Laboratory data

According to lab measurements, Cs3Sb2I9 (trigonal) has a band gap of 2.0 eV.

According to lab measurements, Al2O3 (R-3c, corundum, normal-incidence specular reflectance, 300 K) has a band gap of 9.1 eV.

In the laboratory, Ga0.32In0.68As (film, epilayer on InP, composition approximate, 300 K) shows a band gap of 0.6 eV.

In the laboratory, ZnIn2S4 (91 K) shows a band gap of 3.0 eV.

According to lab measurements, In0.52Al0.48As has a band gap of 1.5 eV.

In the laboratory, InP (direct, 300 K) shows a band gap of 1.3 eV.

In the laboratory, PbS shows a band gap of 0.4 eV.

In the laboratory, AlN (F-43m, zincblende, indirect) shows a band gap of 5.4 eV.

According to lab measurements, AlSb (indirect, X minimum, 298 K) has a band gap of 1.6 eV.

According to lab measurements, SiC (β, cubic, indirect) has a band gap of 2.2 eV.

In the laboratory, Bi2Se3 (R-3m, tetradymite type) shows a band gap of 0.3 eV.

In the laboratory, SiC (R3m, 15R, indirect, exciton energy gap, optical absorption, 77 K) shows a band gap of 3.0 eV.

In the laboratory, Y2O2S shows a band gap of 4.7 eV.

According to lab measurements, CuInTe2 (I-42d, chalcopyrite, 298 K) has a band gap of 1.0 eV.

In the laboratory, GaAs0.6Sb0.4 (E0 transition; flash-evaporated films and bulk samples, optical measurement, 298 K) shows a band gap of 0.9 eV.

According to lab measurements, ReSi1.75 (300 K) has a band gap of 0.1 eV.

In the laboratory, CuInSe2 (film, nearly stoichiometric, deposited at 350 C) shows a band gap of 0.9 eV.

In the laboratory, Eu2Ge3Se9 shows a band gap of 1.4 eV.

In the laboratory, AlN (P63mc, wurtzite) shows a band gap of 6.0 eV.

In the laboratory, ZnSe (bulk macrocrystals) shows a band gap of 2.7 eV.

According to lab measurements, AlAs (indirect, 0 K) has a band gap of 2.2 eV.

In the laboratory, Cu2ZnSiS4 (α, orthorhombic) shows a band gap of 3.2 eV.

In the laboratory, CaTaO2N (Pnma, orthorhombic perovskite) shows a band gap of 2.4 eV.

In the laboratory, GaAs (n-type substrate, approximate) shows a band gap of 1.4 eV.

According to lab measurements, CdTe (zincblende, direct, T up to about 10 K, 10 K) has a band gap of 1.6 eV.

In the laboratory, Ga0.6In0.4As (film, direct; epitaxial single crystal on (100) GaAs, n = 1e17-1e18 cm-3, electroreflectance, 300 K) shows a band gap of 0.8 eV.

In the laboratory, AlN (P63mc, wurtzite, recommended; free A exciton energy plus estimated exciton binding energy, photoluminescence, 0 K) shows a band gap of 6.1 eV.

In the laboratory, GaSb (zincblende, direct, 0 K) shows a band gap of 0.8 eV.

In the laboratory, AgCl (Fm-3m, NaCl type) shows a band gap of 3.0 eV.

In the laboratory, Zn2In2O5 (film, undoped) shows a band gap of 2.9 eV.

In the laboratory, NaCl (film, absorption shoulder assigned to onset of band-to-band transitions, optical absorption) shows a band gap of 8.6 eV.

In the laboratory, CsF (Fm-3m, NaCl structure) shows a band gap of 9.8 eV.